Laboratory data

Researchers measured PbMn0.37Nb0.37Ti0.26O3 (ceramic, pseudocubic perovskite) and found that its unit cell is a = 4.021 Å. When PrO2 (Fm-3m, fluorite type (C1)) is measured, the unit cell is a = 5.39 Å. When Ba2La2NaFeTi2Si8O26(OH)(H2O) (orthojoaquinite-(La)) is measured, the unit cell is a = 10.54 Å, b = 9.68 Å, c = 22.345 Å. Researchers measured IrSb (NiAs type) and found that its unit cell is a = 3.987 Å, c = 5.521 Å. When CaCO3 (R-3c, calcite, natural white calcite, minor impurities) is measured, the unit cell is a = 4.98 Å, c = 17.009 Å. When TlS (R-3m, polycrystal, TlS II (α-NaFeO2 type), metastable phase quenched from high pressure, 298 K) is measured, the unit cell is a = 3.945 Å, c = 21.788 Å. When Sn (I41/amd, βSn, Sn phase in Ni-P-Sn sample annealed at 200 °C) is measured, the unit cell is c = 3.182 Å. Researchers measured CoFe1.7Zn0.3O4 (Fd-3m, ceramic, spinel) and found that its unit cell is a = 8.401 Å. Researchers measured OsP2 (loellingite, 298 K) and found that its unit cell is a = 5.1 Å. When CdSnSCl2 (orthorhombic) is measured, the unit cell is a = 4.014 Å, b = 12.996 Å, c = 9.471 Å. Researchers measured Fe (α (bcc), 293 K) and found that its unit cell is a = 2.866 Å. Researchers measured Na57Ga57Si135O384 (Fd-3m, powder, faujasite) and found that its unit cell is a = 24.999 Å.